Laboratory data

ZnSe (direct) by measurement -> band gap 2.82 eV
CdS (direct, bulk) by measurement -> band gap 2.42 eV
YVO4 (host of activated phosphor) by measurement -> band gap 3.5 eV
Bi2S3 (orthorhombic) by measurement -> band gap 1.4 eV
Lu2O3 (film, ALD film) by measurement -> band gap 5.8 eV
Ag2S (β) by measurement -> band gap 1.3 eV
ZnO (film, pulsed laser deposited on sapphire) by measurement -> band gap 3.28 eV
Si (amorphous, approximate value) by measurement -> band gap 1.8 eV
HgS (α (cinnabar)) by measurement -> band gap 2.0 eV
Cu2HgSnSe4 (tetragonal) by measurement -> band gap 0.17 eV
InAs (direct, Γ point) by measurement -> band gap 0.42 eV
NaSb (P21/c) by measurement -> band gap 0.82 eV
BeO (P63mc, wurtzite) by measurement -> band gap 10.4 eV
C (diamond, type IIa) by measurement -> band gap 5.47 eV
CdSe (bulk, approximate value) by measurement -> band gap 1.74 eV
GaSb (F-43m, zincblende) by measurement -> band gap 0.81 eV
BaTiO3 (undoped, 298 K) by measurement -> band gap 3.0 eV
Mg2Si (Fm-3m, fluorite, value for 0 K, 0 K) by measurement -> band gap 0.77 eV
K3WO3F3 (inter-band transition energy) by measurement -> band gap 4.3 eV
CdS (298 K) by measurement -> band gap 2.5 eV
GaN ((1-100) face, band-edge onsets at cleaved surface, uncertainty 0.2 eV, scanning tunnelling spectroscopy) by measurement -> band gap 3.4 eV
PbTe by measurement -> band gap 0.2 eV
CdIn2Te4 (indirect) by measurement -> band gap 1.15 eV
InP (F-43m, zincblende, direct, n-type, zero-pressure value of fit to pressure data, photoluminescence, 20 K) by measurement -> band gap 1.39 eV